Reported measurements

In the laboratory, In (tetragonal, along c, 293 K) shows a linear thermal expansion coefficient of -10 10⁻⁶/K.

In the laboratory, Sc shows a linear thermal expansion coefficient of 10 10⁻⁶/K.

According to lab measurements, H2O (ice, 253 K) has a linear thermal expansion coefficient of 50.5 10⁻⁶/K.

In the laboratory, Pt (273 to 323 K) shows a linear thermal expansion coefficient of 8.89 10⁻⁶/K.

According to lab measurements, RbAlSi2O6 (mean linear coefficient, 1073 to 1473 K) has a linear thermal expansion coefficient of -6 10⁻⁶/K.

According to lab measurements, Mo (approximate) has a linear thermal expansion coefficient of 5.1 10⁻⁶/K.

According to lab measurements, Al6Si2O13 (ceramic, mullite, 298 to 1773 K) has a linear thermal expansion coefficient of 5.5 10⁻⁶/K.

According to lab measurements, Co3Si (293 to 793 K) has a linear thermal expansion coefficient of 13.4 10⁻⁶/K.

In the laboratory, C (graphite, highly oriented plate from Kapton, 3000 C, in the basal plane) shows a linear thermal expansion coefficient of -1 10⁻⁶/K.

In the laboratory, U (α, along a, 298 K) shows a linear thermal expansion coefficient of 21 10⁻⁶/K.

In the laboratory, ZnTe (F-43m, 300 K) shows a linear thermal expansion coefficient of 8.8 10⁻⁶/K.

According to lab measurements, TiN (FCC) has a linear thermal expansion coefficient of 9.35 10⁻⁶/K.

In the laboratory, La0.9Sr0.1Ga0.8Mg0.2O3 (ceramic, perovskite, oxygen-deficient, O3-delta, 300 to 1473 K) shows a linear thermal expansion coefficient of 11.9 10⁻⁶/K.

According to lab measurements, SiO2 (α-quartz, in the basal plane, 283 K) has a linear thermal expansion coefficient of 13.7 10⁻⁶/K.

According to lab measurements, Fe (150 K) has a linear thermal expansion coefficient of 8.6 10⁻⁶/K.

According to lab measurements, C (P63/mmc, graphite, along a) has a linear thermal expansion coefficient of -1.2 10⁻⁶/K.